Experimental results

[experimental] HgSe (tiemannite, 298 K): linear thermal expansion coefficient = 4.7 10⁻⁶/K
[experimental] La0.9Sr0.1Ga0.8Mg0.2O2.85 (298 to 1073 K): linear thermal expansion coefficient = 11.01 10⁻⁶/K